- SiC (3C, n-type, with Ni): Schottky barrier for electrons (lab-measured) 0.55 eV
- GaAs (n-type, with Al): Schottky barrier for electrons (lab-measured) 0.84 eV
- GaN (film, effective barrier, typical diode without AlN cap, with Ni): Schottky barrier for electrons (lab-measured) 0.52 eV
- Si (n-type Si, with MoSi2): Schottky barrier for electrons (lab-measured) 0.64 eV
- Si (n-type Si, epitaxial CoSi2, with CoSi2): Schottky barrier for electrons (lab-measured) 0.64 eV
- InP ((110) face, n-type, chemically etched surface, with Ag, 300 K): Schottky barrier for electrons (lab-measured) 0.48 eV
- Ge (vacuum cleaved, with Au, 77 K): Schottky barrier for electrons (lab-measured) 0.5 eV
- Ge (vacuum-cleaved surface, with Al, 298 K): Schottky barrier for electrons (lab-measured) 0.48 eV
- EuSe (film, approximate, zero magnetic field, free-electron mass assumed, low temperature, with Al): Schottky barrier for electrons (lab-measured) 0.5 eV
- In0.52Al0.48As (n-type, Ti/Pt/Au metal stack, with Ti): Schottky barrier for electrons (lab-measured) 0.82 eV
- In0.1Ga0.9N (film, 6e+17 carriers per cm³, n-type, Ir/Au bilayer contact, annealed at 300 C, with Ir): Schottky barrier for electrons (lab-measured) 0.76 eV
- GaAs ((100) face, thin native oxide at interface, with Pt): Schottky barrier for electrons (lab-measured) 0.84 eV
- Si ((001) face, laterally homogeneous contact, extrapolated to 0 K, with PtSi, 0 K): Schottky barrier for electrons (lab-measured) 0.923 eV
- Si ((100) face, n-type Si, polycrystalline silicide, with IrSi): Schottky barrier for electrons (lab-measured) 0.9 eV
- AlAs ((100) face, MBE (3x1) surface, with Al): Schottky barrier for electrons (lab-measured) 0.97 eV
- Al2O3 (amorphous, film, ALD film on (100) Si, not crystallized, with Au): Schottky barrier for electrons (lab-measured) 4.1 eV
- AlSb (n-type, chemically etched surface, with Au, 300 K): Schottky barrier for electrons (lab-measured) 1.03 eV
- GaAs ((100) face, with Cr): Schottky barrier for electrons (lab-measured) 0.73 eV
- Ta2O5 (film, assuming effective mass 0.5 m0, with W): Schottky barrier for electrons (lab-measured) 1.32 eV
- GaAs ((100) face, n-type, clean surface, with Al): Schottky barrier for electrons (lab-measured) 0.78 eV
- GaN (4e+17 carriers per cm³, n-type, ideality factor 1.24, with Au): Schottky barrier for electrons (lab-measured) 1.32 eV
- SiC (P63mc, (0001) face, 4H, Si face, zero-field barrier, with Au): Schottky barrier for electrons (lab-measured) 1.73 eV
- GaAs (approximate, MESFET gate contact, with LaB6): Schottky barrier for electrons (lab-measured) 0.95 eV
- Si (amorphous, film, hydrogenated a-Si:H, undoped, thermionic emission analysis, with Cr): Schottky barrier for electrons (lab-measured) 0.72 eV